Measured properties

Measurements on CuAlGeSe4 (298 K) yield an optical gap of 2.25 eV. Measurements on SiC (P63mc, 4H, indirect, exciton bandgap (exciton binding energy not added), optical absorption, 4.2 K) yield an optical gap of 3.27 eV. By experiment, one obtains for Bi2O3 (film, polycrystalline film, optical absorption, 77 K) an optical gap of 3.1 eV. By experiment, one obtains for BiOCl (powder, absorption edge, nanosheets 20-30 nm thick, UV-Vis diffuse reflectance, 298 K) an optical gap of 3.39 eV. By experiment, one obtains for CdS (film, hexagonal, direct, air annealed with CdCl2, chemical bath pH 10.2, optical transmission) an optical gap of 2.33 eV. Measurements on LiBiO3 (diffuse reflectance) yield an optical gap of 1.8 eV. By experiment, one obtains for Al0.0775Ga0.9225N (P63mc, film, wurtzite, n-type unintentionally doped, on sapphire, UV-VIS transmission, 298 K) an optical gap of 3.65 eV. By experiment, one obtains for In2S3 (film, β, direct, as-deposited by chemical bath, S/In 1.43, Tauc plot) an optical gap of 2.2 eV.